Laboratory data

- CuTaO3 (R3c, LiNbO3 type): unit cell (measured) a = 5.236 Å, c = 13.863 Å